Measurements on CuIn0.74Ga0.26Se2 (film, solar cell absorber, nominal Ga/(In+Ga), Cu-poor) yield a band gap of 1.13 eV.
Measurements on CuInTe2 (I-42d, chalcopyrite, 298 K) yield a band gap of 1.02 eV.